As measured, LiH (polycrystal, isothermal, 7Li isotope, Murnaghan fit, 298 K) is found to have a bulk modulus of 34 GPa. Al (Fm-3m, fcc) was studied experimentally, and its bulk modulus equals 73 GPa. AlSb (cubic) was studied experimentally, and its bulk modulus equals 55 GPa. As measured, K0.8Na0.2AlSi3O8 (hollandite, refit without decompression data, K' fixed at 4, 298 K) is found to have a bulk modulus of 217 GPa. Ta (isothermal, 298 K) was studied experimentally, and its bulk modulus equals 200 GPa. As measured, SrTiO3 (polycrystal, cubic, isotropic average from single-crystal data, 293 K) is found to have a bulk modulus of 183 GPa. As measured, NiCoFeCr (fcc, 3rd-order Birch-Murnaghan fit) is found to have a bulk modulus of 206 GPa. C (graphite, isothermal, 298 K) was studied experimentally, and its bulk modulus equals 34 GPa. La (measurement temperature between 1 and 300 K) was studied experimentally, and its bulk modulus equals 24 GPa. Th (isothermal, 400 K) was studied experimentally, and its bulk modulus equals 57 GPa. ZnO (polycrystal, hexagonal, isotropic average from single-crystal data, 293 K) was studied experimentally, and its bulk modulus equals 143 GPa. As measured, Ce (γ) is found to have a bulk modulus of 21 GPa. As measured, RbI (Fm-3m, NaCl structure) is found to have a bulk modulus of 10 GPa. Zr (isothermal) was studied experimentally, and its bulk modulus equals 103 GPa. As measured, Ba8Si46 (type-I clathrate) is found to have a bulk modulus of 93 GPa. H2O (ice) was studied experimentally, and its bulk modulus equals 8.8 GPa.